Measured properties

| formula | formation enthalpy [kJ/mol], measured |
|---|---|
| CaMg2 (hexagonal, 298 K) | -39.3 |
| ZnSO4 (Pnma, orthorhombic, 298 K) | -978.2 |
| BaCO3 (298 K) | -1202 |
| CuS (hexagonal) | -53 |
| CuSO4(H2O)3 (298 K) | -1681 |
| KO2 (CaC2 type) | -285 |
| GdCl3 (P63/m, 298 K) | -1004 |
| Na2SO3 | -1101.8 |